compound & method & refractive index \\
\hline
SiO2 (at 589 nm, quartz, birefringent) & experiment & 1.544 \\
NaBePO4 (at 671 nm, beryllonite, greatest principal value) & experiment & 1.56 \\
FeO(OH) (Pnma, at 589 nm, goethite, greatest principal value) & experiment & 2.457 \\
YVO4 (at 1079.5 nm, along c) & experiment & 2.1651 \\
CdSe (at 1529.5 nm, hexagonal, along c) & experiment & 2.5059 \\
ZrSiO4 (at 589 nm, zircon, high (crystalline) zircon, greatest principal value) & experiment & 1.984 \\
As30Ge10S60 (amorphous, film, at 1550 nm, as-deposited, normal-incidence evaporation) & experiment & 2.31 \\
Li2SO3(H2O) (at 589 nm, least principal value) & experiment & 1.53 \\
CdTe (transparent region) & experiment & 2.7 \\
K2(UO2)2(VO4)2(H2O)3 (P21/c, at 589 nm, carnotite, middle principal value) & experiment & 1.93 \\
LiB3O5 (at 355 nm, greatest principal value, 293 K) & experiment & 1.643 \\
RbTiOPO4 (at 404.7 nm, greatest principal value, 298 K) & experiment & 1.9972 \\
MoSe2 (P63/mmc, at 400 nm, 2H) & experiment & 3.26 \\
PbMoO4 (at 643.85 nm, along c, 292.65 K) & experiment & 2.2584 \\
LaNbO4 (fergusonite, greatest principal value) & experiment & 2.187 \\
Pb3Mn(AsO3)2(AsO2(OH)) (at 589 nm, trigonite, greatest principal value) & experiment & 2.12 \\